compound, source, Schottky barrier for electrons [eV]
"Ge (n-type, direct contact without interlayer, with Pt)", lab-measured, 0.57
"SiC (P63mc, (0001) face, 4H, Si face, zero-field barrier, with Ti)", lab-measured, 1.1
"Si ((111) face, 7x7 surface, Ag deposited at room temperature, with Ag, 298 K)", lab-measured, 0.65
"Ge (n-type, sputtered nitride, with TiN0.8)", lab-measured, 0.45
"Si ((111) face, epitaxial, 7-fold type B interface, with NiSi2)", lab-measured, 0.79
"Si ((100) face, epitaxial interface, 6-fold, with NiSi2)", lab-measured, 0.4
"Si (n-type, chemically prepared surface, with Au, 300 K)", lab-measured, 0.78
"GaAs (electroplated contact, with Au)", lab-measured, 0.86